Values from experiment

In the laboratory, Pb0.988(Ti0.48Zr0.52)0.976Nb0.024O3 (ceramic, perovskite, tetragonal, clamped (constant strain), poled, along perpendicular to poling) shows a static permittivity of 916.

According to lab measurements, Ta2O5 (amorphous, film, at 100 kHz, annealed at 600 C, on Pt-coated Si, 298 K) has a static permittivity of 29.5.

In the laboratory, Ca0.67La0.165Nd0.165Ti0.67Ga0.33O3 (ceramic, at 8 GHz) shows a static permittivity of 44.7.

In the laboratory, Pb0.72La0.28Ti0.93O3 (film, 1 kHz-1 MHz, low field) shows a static permittivity of 1200.

According to lab measurements, Zr0.91Sn0.09TiO4 (Pbcn, ceramic, α-PbO2 type, at 8.7 GHz) has a static permittivity of 38.6.

In the laboratory, Ta2O5 (film, anodic oxide on vapor-deposited Ta) shows a static permittivity of 21.2.

According to lab measurements, NH4H2PO4 (unclamped, along c) has a static permittivity of 15.8.

In the laboratory, Nb2O5 (Pbam, T, along orthogonal to needle axis and to largest-face axis) shows a static permittivity of 73.

In the laboratory, CuCl (F-43m, zincblende, at C-band (GHz)) shows a static permittivity of 7.5.

According to lab measurements, Al2O3 (ceramic, 99.5% Al2O3, dense, at 10 MHz, 298 K) has a static permittivity of 9.58.

In the laboratory, KH2AsO4 (constant strain, along c) shows a static permittivity of 20.6.

According to lab measurements, ZnO (P63mc, wurtzite, low frequency, along c) has a static permittivity of 8.75.